- TiN0.98 (93 to 300 K): linear thermal expansion coefficient (measured) 4.8 10⁻⁶/K
- AlN (ceramic, hot-pressed, 293 to 473 K): linear thermal expansion coefficient (measured) 4.3 10⁻⁶/K
- LaAl11O18 (ceramic, La-β-Al2O3, sintered at 1625 C): linear thermal expansion coefficient (measured) 7.7 10⁻⁶/K
- Ti4AlN3 (along c): linear thermal expansion coefficient (measured) 8.3 10⁻⁶/K